Values from experiment

When NaAl3(PO4)2(OH)4 (at 589 nm, brazilianite, least principal value) is measured, the refractive index is 1.603.